K2SO4 (orthorhombic, 293 K) | lab-measured | elastic constant C66 14 GPa